Ni6Se5 (Pca21, orthorhombic, X-ray density, quenched from 420 C) | lab-measured | density 7.2 g/cm³
Tl6I4Se (tetragonal) | lab-measured | density 7.4 g/cm³
Ag2BaSnSe4 (orthorhombic, calculated from X-ray cell) | lab-measured | density 5.9 g/cm³
Ti(HPO4)2 (γ) | lab-measured | density 2.6 g/cm³
BaAl2Si2O8 (P21/c, paracelsian, calculated from X-ray cell) | lab-measured | density 3.4 g/cm³
CsBr (initial density of shock-compression sample) | lab-measured | density 4.4 g/cm³
Cu5DyS4 (hexagonal Cu5RTe4 type) | lab-measured | density 5.5 g/cm³
Mo (cubic) | lab-measured | density 10 g/cm³
Dy (hexagonal) | lab-measured | density 8.6 g/cm³
Te (solid at the melting point) | lab-measured | density 6.2 g/cm³
Pd0.4Rh0.6Te2 (Pa-3, polycrystal, pyrite, prepared at 60 kbar, 1000 C) | lab-measured | density 8.7 g/cm³
NaAgIn2GeS6 (monoclinic) | lab-measured | density 3.9 g/cm³
SrSiF6(H2O)2 (291 K) | lab-measured | density 3 g/cm³
NaBO3(H2O)4 | lab-measured | density 1.7 g/cm³
AgCl (295 K) | lab-measured | density 5.6 g/cm³
Mg (P63/mmc, hcp, 99.9% purity, 295 K) | lab-measured | density 1.7 g/cm³
MnBi (low-temperature phase (LTP), calculated from unit cell) | lab-measured | density 9 g/cm³
SiO2 (amorphous, silica glass) | lab-measured | density 2.2 g/cm³
LiTaO3 | lab-measured | density 7.5 g/cm³
Cu(UO2)2(PO4)2(H2O)12 (I4/mmm, torbernite, calculated from X-ray cell for 12 H2O) | lab-measured | density 3.3 g/cm³
Dy2O3 (cubic) | lab-measured | density 8.3 g/cm³
Pt0.826Rh0.174 (Pt-10 wt% Rh alloy) | lab-measured | density 20 g/cm³
LiNa5(PO4)2 (P212121, olympite, measured specific gravity) | lab-measured | density 2.8 g/cm³
Fe (bcc, 298 K) | lab-measured | density 7.9 g/cm³